Values from experiment

When HfO2 (film, zero-field, Al/HfO2/SiO2/Si stack, with Al) is measured, the Schottky barrier for electrons is 2.3 eV. Researchers measured SiC (P63mc, 4H, Si-face, hydrogen-terminated before metallization, with Au) and found that its Schottky barrier for electrons is 1.73 eV. Researchers measured Ge (with Au) and found that its Schottky barrier for electrons is 0.47 eV. Researchers measured GaAs ((110) face, n-type, air-exposed surface, before annealing, with Cr) and found that its Schottky barrier for electrons is 0.68 eV.